Measured properties

As measured, NH4Cl (solid, 298 K) is found to have a formation enthalpy of -315.43 kJ/mol.
Al2SiO5 (kyanite, 298 K) was studied experimentally, and its formation enthalpy equals -2596 kJ/mol.
FeS (298 K) was studied experimentally, and its formation enthalpy equals -101.7 kJ/mol.
As measured, RbH (Fm-3m, rock-salt, 298 K) is found to have a formation enthalpy of -52.3 kJ/mol.
Zn(OH)2 (orthorhombic) was studied experimentally, and its formation enthalpy equals -644 kJ/mol.
As measured, Cs2TiCl6 is found to have a formation enthalpy of -1797 kJ/mol.
RbH (298 K) was studied experimentally, and its formation enthalpy equals -50 kJ/mol.
PuO2 (298 K) was studied experimentally, and its formation enthalpy equals -1058.4 kJ/mol.
SbBr3 (298 K) was studied experimentally, and its formation enthalpy equals -260 kJ/mol.
As measured, Fe2SiO4 (Pnma, fayalite, assessed for consistency with phase equilibria, 298 K) is found to have a formation enthalpy of -1479.4 kJ/mol.
AlI3 was studied experimentally, and its formation enthalpy equals -301 kJ/mol.
As measured, VBr3 (hexagonal, 298 K) is found to have a formation enthalpy of -446 kJ/mol.
As measured, Na2SO3 (298 K) is found to have a formation enthalpy of -1095 kJ/mol.
MgH2 (from hydrogen absorption/desorption) was studied experimentally, and its formation enthalpy equals -74.7 kJ/mol.
As measured, Fe2O3 (hematite, 298 K) is found to have a formation enthalpy of -824 kJ/mol.
As measured, CuS (P63/mmc, covellite, 298 K) is found to have a formation enthalpy of -50.6 kJ/mol.
As measured, Bi2S3 (Pnma, D5_8 type, 298 K) is found to have a formation enthalpy of -149 kJ/mol.
InSb (cubic, 298 K) was studied experimentally, and its formation enthalpy equals -30.5 kJ/mol.
NH4I3 (orthorhombic) was studied experimentally, and its formation enthalpy equals -216 kJ/mol.
As measured, RbCl (298 K) is found to have a formation enthalpy of -433 kJ/mol.
As measured, Tl5Se2I (298 K) is found to have a formation enthalpy of -345.3 kJ/mol.
TmH2 was studied experimentally, and its formation enthalpy equals -224 kJ/mol.
UO2SeO3 (298.15 K) was studied experimentally, and its formation enthalpy equals -1522 kJ/mol.
Ag2O2 was studied experimentally, and its formation enthalpy equals -24.27 kJ/mol.
CdI2 (α (C6), 298 K) was studied experimentally, and its formation enthalpy equals -200.7 kJ/mol.
Na3AlF6 (cryolite, 298.15 K) was studied experimentally, and its formation enthalpy equals -3283 kJ/mol.
As measured, K2CuCl4(H2O)2 is found to have a formation enthalpy of -1707.1 kJ/mol.
MgS was studied experimentally, and its formation enthalpy equals -347.5 kJ/mol.
FeF2 (298 K) was studied experimentally, and its formation enthalpy equals -711.6 kJ/mol.
As measured, MgAl2O4 (Fd-3m, spinel, 298 K) is found to have a formation enthalpy of -2299.3 kJ/mol.
ErCl3 was studied experimentally, and its formation enthalpy equals -995 kJ/mol.
As measured, Ti3O5 (A (low-temperature solid), 298 K) is found to have a formation enthalpy of -2459.2 kJ/mol.